What is the gap of Cs2Hg3S4? It is 2.81 eV. Pb4(BO3)2SO4 is characterized by a gap of approximately 3.65 eV. What is the gap of Pb4SCl6? It is 2.5 eV. ZnGa6Pb5S15 is a semiconductor whose gap is around 2.32 eV.